Laboratory data

CaMgSi2O6 (C2/c, at 589 nm, diopside, middle principal value) by measurement -> refractive index 1.687
MoSi2 (I4/mmm, at 400 nm, C11b, in the basal plane) by measurement -> refractive index 3.684